## Cu (293 K)
Lab-measured results
thermal conductivity: 384 W/(m K)

## Al2O3 (ceramic, 99.9% pure, translucent, 293 K)
Lab-measured results
thermal conductivity: 39.7 W/(m K)

## PbTe (Fm-3m, NaCl type, approximate, 298 K)
Lab-measured results
thermal conductivity: 2.3 W/(m K)

## Dy3Ga5O12 (garnet, 300 K)
Lab-measured results
thermal conductivity: 3.1 W/(m K)

## Ti (approximate, at unspecified elevated temperature)
Lab-measured results
thermal conductivity: 17 W/(m K)

## SiC (1073 K)
Lab-measured results
thermal conductivity: 41.8 W/(m K)

## TiO2 (in the basal plane, 300 K)
Lab-measured results
thermal conductivity: 7.4 W/(m K)

## Bi1.75Te3.25 (module leg made from commercial powder, 293 K)
Lab-measured results
thermal conductivity: 1 W/(m K)

## Al2O3 (R-3c, α, corundum, undoped, along c)
Lab-measured results
thermal conductivity: 33 W/(m K)

## V (194 K)
Lab-measured results
thermal conductivity: 27 W/(m K)

## Al2O3 (ceramic, 99.5% Al2O3, 673 K)
Lab-measured results
thermal conductivity: 12.1 W/(m K)

## Fe (1500 K)
Lab-measured results
thermal conductivity: 32.8 W/(m K)